{"formula": "Li0.9Mo6O17 (calorimetric)", "source": "experimental", "Debye temperature [K]": 365}
{"formula": "Li0.9Mo6O17 (purple bronze, calorimetric)", "source": "experimental", "Debye temperature [K]": 410}
{"formula": "Al (effective value at T, electronic specific heat not subtracted, calorimetric, 30 K)", "source": "experimental", "Debye temperature [K]": 407}
{"formula": "KBr (from elastic constants, elastic)", "source": "experimental", "Debye temperature [K]": 172}
{"formula": "Al", "source": "experimental", "Debye temperature [K]": 420}
{"formula": "Y (calorimetric, 298 K)", "source": "experimental", "Debye temperature [K]": 214}
{"formula": "GaSb (F-43m, sphalerite)", "source": "experimental", "Debye temperature [K]": 265}
{"formula": "Mn2B (calorimetric)", "source": "experimental", "Debye temperature [K]": 320}
{"formula": "Ar (solid)", "source": "experimental", "Debye temperature [K]": 89.9}
{"formula": "Ba (low-temperature limit, calorimetric)", "source": "experimental", "Debye temperature [K]": 110}
{"formula": "Nb0.055Mo0.301Re0.187Ru0.383Rh0.074 (P63/mmc, hcp, calorimetric)", "source": "experimental", "Debye temperature [K]": 467}
{"formula": "Cu (calorimetric)", "source": "experimental", "Debye temperature [K]": 320}